## Fe (Im-3m, bcc)
Lab-measured results
bulk modulus: 173 GPa

## Au (Fm-3m, fcc, annealed, 298 K)
Lab-measured results
bulk modulus: 170 GPa

## KF (from single-crystal elastic constants, 300 K)
Lab-measured results
bulk modulus: 32.3 GPa

## KNbO3 (perovskite)
Lab-measured results
bulk modulus: 138 GPa